Task: give the experimental result for Ru (298 K).
Answer: heat capacity 24.2 J/(mol K)

Task: give the experimental result for MgO (cubic, 311 K).
Answer: heat capacity 37 J/(mol K)

Task: give the experimental result for Ag.
Answer: heat capacity 25.6 J/(mol K)

Q: What heat capacity has been measured for Hg(CN)2 (302 K)?
A: 106 J/(mol K).

Q: What heat capacity has been measured for Be(OH)2 (α, 298 K)?
A: 62.1 J/(mol K).

Q: What heat capacity has been measured for NiSO4(H2O)7 (298 K)?
A: 364.59 J/(mol K).

Task: give the experimental result for Na0.68Ca0.66Al1.99Si3.01O10(H2O)2.647 (mesolite, 298.15 K).
Answer: heat capacity 371 J/(mol K)

Task: give the experimental result for Fe (labelled as constant-volume specific heat, 300 K).
Answer: heat capacity 25 J/(mol K)

Q: What heat capacity has been measured for Sn (grey, 298 K)?
A: 24.49 J/(mol K).

Q: What heat capacity has been measured for Mo (273 K)?
A: 24.23 J/(mol K).

Q: What heat capacity has been measured for Be (P63/mmc, cph, mean over 0-100 C, 273 to 373 K)?
A: 18.49 J/(mol K).

Q: What heat capacity has been measured for Si3N4 (β, 300 K)?
A: 99.75 J/(mol K).